Measured properties

Measurements on Co3O4 (298 K) yield a formation enthalpy of -858 kJ/mol. Measurements on ZnS yield a formation enthalpy of -192.7 kJ/mol. By experiment, one obtains for WO2Cl2 (298 K) a formation enthalpy of -836 kJ/mol. Measurements on NH4I (298.15 K) yield a formation enthalpy of -201.37 kJ/mol. By experiment, one obtains for Al(OH)3 (298 K) a formation enthalpy of -1272.8 kJ/mol. Measurements on ZnTe (298 K) yield a formation enthalpy of -126 kJ/mol. By experiment, one obtains for As2O3 (claudetite, 298.15 K) a formation enthalpy of -655.67 kJ/mol. By experiment, one obtains for NaNH2 (298 K) a formation enthalpy of -123.84 kJ/mol.